Reported measurements

B4C (value depends on density, 300 K) | measured | shear modulus 200 GPa
Pt (Fm-3m, fcc) | measured | shear modulus 60.9 GPa
Cu (polycrystal, macroscopically isotropic) | measured | shear modulus 48.3 GPa
MgO (Fm-3m, rock salt, single crystal) | measured | shear modulus 155 GPa
SnSe (from measured sound speeds, along b, 300 K) | measured | shear modulus 9.6 GPa
Al2O3 (ceramic, 99.7% alumina, bulk density 3.88 g/cm3) | measured | shear modulus 146 GPa
Mg (polycrystal, 293 K) | measured | shear modulus 16 GPa
Fe (298 K) | measured | shear modulus 80.26 GPa
Fe0.65(Ni0.91Mn0.09)0.35 (paramagnetic-state modulus) | measured | shear modulus 79 GPa
Cr (cubic, 298 K) | measured | shear modulus 114.72 GPa
Co (hcp) | measured | shear modulus 76.4 GPa
Y2O3 (ceramic, extrapolated to zero porosity, 298 K) | measured | shear modulus 69.6 GPa
NaMgF3 (orthorhombic perovskite, isotropic average, 298 K) | measured | shear modulus 46.7 GPa
Ni (isotropic aggregate, 293 K) | measured | shear modulus 75.8 GPa
SiO2 (amorphous, fused silica) | measured | shear modulus 31.2 GPa
SrMoO3 (cubic perovskite) | measured | shear modulus 70 GPa